Measured properties

Experiments find that YTaO4 (powder, M' (monoclinic), shortest of four distances, doped with 5 mol% Eu3+ and Tb3+, for Y-O) has a bond length of 2.296 Å.

Experiment gives Lu5Pd4Ge8 (P21/m, shortest, Lu1-Ge6, for Lu-Ge) a bond length of 2.853 Å.

Experiments find that Ca3Co2O6 (R-3c, polycrystal, K4CdCl6 type, intra-chain Co1-Co2 distance, for Co-Co, 298 K) has a bond length of 2.596 Å.

Experiment gives NiP2 (powder, PdP2 type, mC12, longer of two P-P bonds, for P-P) a bond length of 2.22 Å.

Experiment gives Rb2O (antifluorite, for Rb-O) a bond length of 2.925 Å.

Experiment gives Ta (bcc, for Ta-Ta) a bond length of 2.85 Å.

Experiment gives Co8As3O16 (R-3m, cobalt aerugite, octahedral As(1), for As-O) a bond length of 1.84 Å.

Experiment gives Tl2Fe3S4 (Ibam, Cs2Mn3S4 type, for Tl-Tl) a bond length of 3.7 Å.

Experiment gives BeO (P63mc, wurtzite, three basal bonds, for Be-O) a bond length of 1.646 Å.

Experiment gives Zr5Si4 (shortest of several distances, for Zr-Si) a bond length of 2.6 Å.

Experiments find that OsO2 (rutile type, the four equal bonds of the octahedron, for Os-O) has a bond length of 2.006 Å.

Experiments find that Na3(CrMo6O24H6)(H2O)8 (P-1, shortest bond at Na(1) site, for Na-O) has a bond length of 2.307 Å.

Experiments find that Na2B4O7 (7-coordinate Na site, for Na-O) has a bond length of 2.59 Å.

Experiment gives Os4Al13 (mC34, for Os-Al) a bond length of 2.57 Å.

Experiment gives Fe0.5Ni0.5Sb2 (Pnnm, marcasite/loellingite type, two of the six cation-anion bonds, for (Fe,Ni)-Sb, 298 K) a bond length of 2.572 Å.

Experiments find that LaCoO3 (R-3c, powder, rhombohedral perovskite, for Co-O, 20 K) has a bond length of 1.925 Å.